## Mo (quasi-isotropic, 298 K)
Measured results
longitudinal speed of sound: 6.5 km/s

## Sr60Mg18Zn22 (amorphous)
Measured results
longitudinal speed of sound: 2.9 km/s

## SrTiO3 (perovskite, isotropic aggregate value)
Measured results
longitudinal speed of sound: 8 km/s

## C60 (fcc fullerite)
Measured results
longitudinal speed of sound: 3.6 km/s

## CdSe (along c)
Measured results
longitudinal speed of sound: 3.9 km/s

## Ge (293 K)
Measured results
longitudinal speed of sound: 5.2 km/s

## (Mg0.91Fe0.09)2SiO4 (Fd-3m, ringwoodite, isotropic aggregate, 298 K)
Measured results
longitudinal speed of sound: 9.7 km/s

## LiTaO3
Measured results
longitudinal speed of sound: 6.2 km/s